Q: What density has been measured for Mg1.14Si1.73H2.81O6 (phase D)?
A: 3.5 g/cm³.

Task: give the experimental result for Na3KAl4Si4O16 (nepheline, 298 K).
Answer: density 2.571 g/cm³

Task: give the experimental result for Sb2Te3 (R-3m, trigonal).
Answer: density 6.505 g/cm³

Task: give the experimental result for ZnF2(H2O)4 (orthorhombic).
Answer: density 2.255 g/cm³

Q: What density has been measured for NiSO4(H2O)7?
A: 1.9 g/cm³.

Task: give the experimental result for CsBa2GeS4Cl (monoclinic, calculated from X-ray cell).
Answer: density 4.077 g/cm³

Q: What density has been measured for Sn (298 K)?
A: 7.287 g/cm³.

Task: give the experimental result for PCl5 (298 K).
Answer: density 2.114 g/cm³

Task: give the experimental result for Ca4Fe2(PO4)4(OH)2(H2O)3 (xanthoxenite, X-ray density).
Answer: density 3.38 g/cm³

Q: What density has been measured for NaBr (Fm-3m, NaCl structure)?
A: 3.2 g/cm³.

Task: give the experimental result for UO2 (uraninite).
Answer: density 11 g/cm³

Task: give the experimental result for SnTe.
Answer: density 6.5 g/cm³

Q: What density has been measured for PrN (theoretical density, cubic)?
A: 7.49 g/cm³.

Q: What density has been measured for Tc (isotope 99Tc, 298 K)?
A: 11.5 g/cm³.

Q: What density has been measured for TlBr0.42I0.58 (KRS-5)?
A: 7.37 g/cm³.

Q: What density has been measured for KBF3(CN) (orthorhombic)?
A: 2.026 g/cm³.